Measured properties

Task: give the experimental result for CaCO3 (R-3c, calcite, displacement along [10-10], along [-12-10]).
Answer: transverse speed of sound 4.7 km/s

Q: What transverse speed of sound has been measured for PbMoO4 (I41/a, tetragonal, along [100])?
A: 2 km/s.